Measured properties

composition	unit cell (lab-measured)
Pd3Tl (I4/mmm, D023)	a = 4.117 Å, c = 15.274 Å
Ta2N (hexagonal)	c = 4.96 Å
MgCO3 (R-3c, magnesite)	c = 14.95 Å
TiCo2 (TiCo2(h), hexagonal)	c = 15.392 Å
Fe7Si8O22(OH)2 (grunerite, 298 K)	a = 9.572 Å, b = 18.44 Å, c = 5.342 Å
CdNb2O6 (columbite)	a = 14.8 Å, b = 5.85 Å, c = 5.15 Å
Ca3Sc2Ge3O12 (Ia-3d, garnet)	a = 12.512 Å
Nd2PbSe4 (α, cubic)	a = 8.968 Å